Values from experiment

TiCoGe (P-62m, Fe2P type, hexagonal) by measurement -> unit cell a = 6.222 Å, c = 3.727 Å
Gd2Ni17 by measurement -> unit cell a = 8.431 Å, c = 8.049 Å